- Pd (291 K): Young's modulus (lab-measured) 113 GPa